Reported measurements

Measurements on SiC (3C, 4.2 K) yield a band gap of 2.4 eV.